## Bi2Sr2CaCu2O8 (2212)
Lab-measured results
superconducting temperature: 90 K

## PbSr2Ca2Cu3O9 (pseudotetragonal, highest Tc)
Lab-measured results
superconducting temperature: 122 K

## LuRh4B4
Lab-measured results
superconducting temperature: 11.8 K

## YRh4B4 (upper end of transition width, zero pressure)
Lab-measured results
superconducting temperature: 10.61 K

## RhV3 (Pm-3n, A15)
Lab-measured results
superconducting temperature: 0.38 K

## Y0.5La0.5Ba2Cu3O7 (orthorhombic, oxygen content 7-x)
Lab-measured results
superconducting temperature: 87 K

## Al (amorphous, approximate, strongly disordered)
Lab-measured results
superconducting temperature: 5.8 K

## Ba2DyCu3O7 (one rounded value for the whole rare-earth series)
Lab-measured results
superconducting temperature: 90 K